| composition | static permittivity, lab-measured |
|---|---|
| Li2GeO3 (along c) | 11 |
| Sr0.61Ba0.39Nb2O6 (tungsten bronze, along c, 298 K) | 880 |
| ErTiTaO6 (ceramic, microwave frequency) | 21 |
| Ta2O5 (amorphous, film, film 0.05 um thick, 298 K) | 23 |
| Al2SiO4F2 (topaz, slowly varying field) | 6.6 |
| Cd3P2 (P42/nmc, tetragonal) | 37 |
| BaTiNb4O13 (ceramic, at 4.7 GHz) | 44 |
| Sr0.15Ba0.85Yb0.5Ta0.5O3 (ceramic, at microwave frequency) | 31 |
| Gd2O3 (film, cubic, thin film) | 14 |
| Al2O3 (film, 15 nm ALD film on oxidised Al seed layer) | 6 |
| LiNbO3 (high frequency (radio frequency or higher), along c) | 28 |
| Li3NbO4 (ceramic, at microwave frequency, sintered at 930 C for 2 h) | 16 |
| BeO (ceramic, 99% beryllia, at 10 GHz, 773 K) | 6.3 |
| BP (zero frequency) | 11 |
| Pb0.975Sr0.02Ag0.005Zr0.52205Ti0.46295Nb0.015O3 (ceramic, poled, eps33 at constant stress) | 2080 |
| BeO (P63mc, wurtzite) | 7.3 |
| BaTiO3 (unclamped, in the basal plane, 298 K) | 4400 |
| PbI2 (298 K) | 21 |
| Bi12GeO20 (cubic, clamped (constant strain)) | 38 |
| CaTi0.5Al0.25Ta0.25O3 (ceramic, microwave frequency) | 41 |
| AgGaSe2 (unclamped, along a) | 10 |
| Zn1.4Ti0.267Zr0.133Fe1.2O4 (α) | 40 |
| Al2O3 (ceramic, at 1 MHz, 99.5% pure) | 9.9 |
| Ba(Co0.33Y0.005Nb0.665)O3 (ceramic, at microwave frequency) | 34 |